According to lab measurements, C (Fd-3m, polycrystal, diamond, B-doped, 2.5e21 B per cm3, onset, HPHT bulk) has a superconducting temperature of 4.5 K.
In the laboratory, NbB2.5 (P6/mmm, AlB2 type) shows a superconducting temperature of 6.4 K.
According to lab measurements, Th has a superconducting temperature of 1.3 K.
In the laboratory, Tc0.9799Fe0.0201 (hcp) shows a superconducting temperature of 6.15 K.
In the laboratory, Fe30Zr70 (amorphous, metallic glass) shows a superconducting temperature of 1.9 K.
According to lab measurements, Er0.1La0.9Ba2Cu3O7 (ceramic, orthorhombic, oxygen content not determined, O7 nominal) has a superconducting temperature of 66 K.
In the laboratory, DyBa2Cu3O7 (ceramic, intragrain, oxygenated at 1 bar, oxygen content 7-delta above 6.8) shows a superconducting temperature of 92.1 K.
According to lab measurements, Bi2Sr2Ca2Cu3O10 has a superconducting temperature of 109 K.
In the laboratory, Pb (film, fcc) shows a superconducting temperature of 7.3 K.
According to lab measurements, HgBa2Ca3Cu4O10 (polycrystal, Hg-1234, underdoped, vacuum annealed) has a superconducting temperature of 124 K.
According to lab measurements, NbC0.25N0.75 (Fm-3m, NaCl type) has a superconducting temperature of 17.8 K.
In the laboratory, SrIr2 (Laves phase) shows a superconducting temperature of 5.7 K.
In the laboratory, Er(Rh0.2Ir0.8)4B4 (P42/nmc, CeCo4B4 type) shows a superconducting temperature of 0.9 K.
According to lab measurements, Nb3Al has a superconducting temperature of 19.1 K.
In the laboratory, YBa2Cu3O7 (polycrystal, orthorhombic) shows a superconducting temperature of 86 K.
According to lab measurements, SmBa2Cu3O7.01 (orthorhombic 1-2-3, onset) has a superconducting temperature of 92 K.
In the laboratory, Mo3Os (Pm-3n, A15, order parameter 0.85, 1100 °C slow cooled) shows a superconducting temperature of 12.1 K.
In the laboratory, B2OsY (Pnma, oP16 (B2LuRu type)) shows a superconducting temperature of 2.22 K.
In the laboratory, La1.5Sr0.5Ca0.7Y0.3Cu2O6 (I4/mmm, ceramic, 326 structure, tetragonal, onset, nominal composition, O2-HIP annealed) shows a superconducting temperature of 44 K.
According to lab measurements, Sn0.6Mo3S4 (upper end of transition, lower end 13.93 K; sample I) has a superconducting temperature of 14.45 K.
In the laboratory, Nd1.85Ce0.15CuO4 (film, optimum doping, approximate) shows a superconducting temperature of 24 K.
In the laboratory, Pd0.55Cu0.45H0.7 (optimum H content, H/metal approximate) shows a superconducting temperature of 16.6 K.
In the laboratory, La0.992Gd0.008 (dilute magnetic alloy) shows a superconducting temperature of 1.5 K.
In the laboratory, YBa2Cu3O6.7 shows a superconducting temperature of 60 K.